Experiments find that KAlSi3O8 (microcline, triclinic, 298 K) has a formation enthalpy of -3970 kJ/mol.

Experiment gives CdF2 (298 K) a formation enthalpy of -690 kJ/mol.

Experiment gives MgO (periclase, coarse crystals, 298 K) a formation enthalpy of -602 kJ/mol.

Experiment gives KNO3 (Pnma, orthorhombic, 298 K) a formation enthalpy of -493 kJ/mol.

Experiment gives CaO (cubic, 298 K) a formation enthalpy of -635 kJ/mol.

Experiment gives DyCl3 (298 K) a formation enthalpy of -996 kJ/mol.

Experiments find that HgI (298 K) has a formation enthalpy of -60 kJ/mol.

Experiments find that BeCl2 (298 K) has a formation enthalpy of -496 kJ/mol.

Experiments find that Ag2S (acanthite, 298 K) has a formation enthalpy of -32 kJ/mol.

Experiments find that (Co(NH3)4Cl2)Cl (cis isomer) has a formation enthalpy of -875 kJ/mol.

Experiment gives C (diamond, 298 K) a formation enthalpy of 1.9 kJ/mol.

Experiments find that HfB2 (hexagonal, 298 K) has a formation enthalpy of -329 kJ/mol.

Experiments find that BN (hexagonal, 298 K) has a formation enthalpy of -254 kJ/mol.

Experiment gives Mg3Sb2 (298 K) a formation enthalpy of -331 kJ/mol.

Experiment gives NbO2 (298 K) a formation enthalpy of -798 kJ/mol.

Experiments find that SbOCl (298 K) has a formation enthalpy of -380 kJ/mol.

Experiments find that InP (cubic) has a formation enthalpy of -85 kJ/mol.

Experiment gives Na2MoO4 (298 K) a formation enthalpy of -1470 kJ/mol.

Experiments find that OsO4 (white) has a formation enthalpy of -384 kJ/mol.

Experiment gives As2S3 (orpiment, 298.15 K) a formation enthalpy of -86 kJ/mol.

Experiments find that Mg5Al2Si3O10(OH)8 (clinochlore, derived from phase equilibrium experiments, 298 K) has a formation enthalpy of -8930 kJ/mol.

Experiment gives ThMo2O8 (298.15 K) a formation enthalpy of -2740 kJ/mol.

Experiment gives Ba(CN)2 a formation enthalpy of -200 kJ/mol.

Experiments find that Al0.5Fe0.5 (β', 298 K) has a formation enthalpy of -25 kJ/mol.